Experimental results

By experiment, one obtains for Mo (Im-3m, bcc, 298 K) a bulk modulus of 262 GPa.
Measurements on MgAl2O4 (Fd-3m, spinel, adiabatic, 298 K) yield a bulk modulus of 196.9 GPa.
By experiment, one obtains for Au (measurement temperature between 1 and 300 K) a bulk modulus of 173.2 GPa.
By experiment, one obtains for NiF2 (P42/mnm, rutile, adiabatic, Hill average from single-crystal elastic constants, 300 K) a bulk modulus of 120.71 GPa.
By experiment, one obtains for HgTe (F-43m, zincblende) a bulk modulus of 43 GPa.
By experiment, one obtains for Mg3.41Al1.18Si3.41O12 (majorite-pyrope garnet, adiabatic, 298 K) a bulk modulus of 164 GPa.
Measurements on Fe0.945O (wüstite, isothermal, pressure derivative assumed 4) yield a bulk modulus of 157 GPa.
By experiment, one obtains for La2SrAl2O7 a bulk modulus of 137 GPa.
Measurements on HgSe yield a bulk modulus of 48.3 GPa.
By experiment, one obtains for Sb (measurement temperature between 1 and 300 K) a bulk modulus of 38.3 GPa.
Measurements on Na (athermal values, extrapolated to 0 K, 0 K) yield a bulk modulus of 7.9 GPa.
Measurements on UO2 (Fm-3m, fluorite, sample density 10.37 g/cm3, 298 K) yield a bulk modulus of 162 GPa.
By experiment, one obtains for NbC (Fm-3m, rock salt, from measured single-crystal elastic constants) a bulk modulus of 340 GPa.
Measurements on MgCu2 (adiabatic, from single-crystal elastic constants, 300 K) yield a bulk modulus of 88 GPa.
Measurements on Al2O3 (trigonal, Reuss value from single-crystal elastic constants, 298 K) yield a bulk modulus of 250.8 GPa.
By experiment, one obtains for Pd (fcc) a bulk modulus of 187 GPa.